| composition | Schottky barrier for holes [eV], lab-measured |
|---|---|
| InP ((110) face, p-type, chemically etched surface, with Au, 300 K) | 0.82 |